- Ca3Fe2Si3O12 (andradite, natural sample, K' fixed at 4, 300 K): bulk modulus (experimental) 159 GPa
- SrF2 (from single-crystal elastic constants, 300 K): bulk modulus (experimental) 69.9 GPa
- LiF (Fm-3m, rocksalt, low-temperature limit): bulk modulus (experimental) 69.8 GPa
- Mg0.845Fe0.152SiO3 (orthorhombic pyroxene, adiabatic, 298 K): bulk modulus (experimental) 105 GPa
- CdSe (polycrystal, 298 K): bulk modulus (experimental) 54 GPa
- Ni (cubic, from single-crystal elastic constants, 4 K): bulk modulus (experimental) 187.5 GPa
- PrRu4P12 (Im-3, filled skutterudite): bulk modulus (experimental) 207 GPa
- CaTe (Fm-3m, rocksalt): bulk modulus (experimental) 41.8 GPa
- Cr2O3: bulk modulus (experimental) 232.5 GPa
- TlBr (Pm-3m, CsCl type, adiabatic, 298 K): bulk modulus (experimental) 22.25 GPa
- Cd (P63/mmc, hcp, isothermal): bulk modulus (experimental) 46 GPa
- Fe3Al2Si3O12 (Ia-3d, powder, almandine garnet, isothermal, K0' fixed at 2, 298 K): bulk modulus (experimental) 173.4 GPa
- MnO (Fm-3m, manganosite, adiabatic, 298 K): bulk modulus (experimental) 153 GPa
- FeS2 (Pa-3, pyrite): bulk modulus (experimental) 147.5 GPa
- BeAl2O4: bulk modulus (experimental) 242 GPa
- TaC: bulk modulus (experimental) 330 GPa
- C (Fd-3m, diamond): bulk modulus (experimental) 460 GPa
- Al2O3 (R-3c, ceramic, α, 99.5% purity commercial ceramic): bulk modulus (experimental) 228 GPa
- CeS (powder, isothermal): bulk modulus (experimental) 82 GPa
- RhSb3 (Birch fit below 10 GPa, B0' fixed at 6, 298 K): bulk modulus (experimental) 95 GPa
- Sr (isothermal): bulk modulus (experimental) 11.83 GPa
- Mg3Al2(SiO4)3 (Ia-3d, pyrope): bulk modulus (experimental) 173 GPa
- Ce0.7Sm0.3O1.85 (Fm-3m, powder, fluorite): bulk modulus (experimental) 243 GPa
- Fe3Al2Si3O12 (powder, almandine, isothermal): bulk modulus (experimental) 190 GPa